Reported measurements

formula & method & density [g/cm³] \\
\hline
Sr(NO3)2 (cubic, 293 K) & experiment & 2.989 \\
Ag3SbS3 (pyrargyrite) & experiment & 5.8 \\
Sb (given as specific gravity, 293 K) & experiment & 6.68 \\
CaMg(CO3)2 (R-3, dolomite, given as specific gravity) & experiment & 2.9 \\
Cd4SiSe6 (α, monoclinic, experimental density) & experiment & 5.52 \\
MoS2 (molybdenite, hexagonal, 299 K) & experiment & 4.998 \\
CaSO4 (298 K) & experiment & 2.97 \\
Be2SiO4 (R-3, phenakite, calculated from cell) & experiment & 2.96 \\